Values from experiment

Task: give the experimental result for U (α, along [010], 298 to 923 K).
Answer: linear thermal expansion coefficient -9.31 10⁻⁶/K

Q: What linear thermal expansion coefficient has been measured for Bi2O3 (α, 298 to 1003 K)?
A: 14 10⁻⁶/K.

Task: give the experimental result for Cd (along c, 293 to 373 K).
Answer: linear thermal expansion coefficient 52.6 10⁻⁶/K

Q: What linear thermal expansion coefficient has been measured for Sb (polycrystal, recommended, averaged from single-crystal data, 500 K)?
A: 11.7 10⁻⁶/K.

Task: give the experimental result for ZrW2O8 (powder, α, hydrothermal, mean across alpha-beta transition, 298 to 773 K).
Answer: linear thermal expansion coefficient -6.3 10⁻⁶/K

Task: give the experimental result for LiB3O5 (along c, 298 to 423 K).
Answer: linear thermal expansion coefficient -52.8 10⁻⁶/K

Q: What linear thermal expansion coefficient has been measured for ThC2 (α)?
A: 8.46 10⁻⁶/K.

Task: give the experimental result for Ni (interpolated between 287 and 312 K, 300 K).
Answer: linear thermal expansion coefficient 12.59 10⁻⁶/K

Task: give the experimental result for Mn (bcc).
Answer: linear thermal expansion coefficient 27 10⁻⁶/K

Q: What linear thermal expansion coefficient has been measured for ZrSiO4 (zircon, along c)?
A: 5.4 10⁻⁶/K.

Q: What linear thermal expansion coefficient has been measured for LiI (273 to 350 K)?
A: 56 10⁻⁶/K.

Task: give the experimental result for BeO (ceramic, 99.5% pure, 298 to 773 K).
Answer: linear thermal expansion coefficient 7.7 10⁻⁶/K

Q: What linear thermal expansion coefficient has been measured for Tl (along c, 298 K)?
A: 36.3 10⁻⁶/K.

Q: What linear thermal expansion coefficient has been measured for NH4H2PO4 (along a, 293 K)?
A: 37 10⁻⁶/K.

Q: What linear thermal expansion coefficient has been measured for Zr (293 to 473 K)?
A: 5.4 10⁻⁶/K.

Task: give the experimental result for NdTa3O9 (1273 K).
Answer: linear thermal expansion coefficient 5 10⁻⁶/K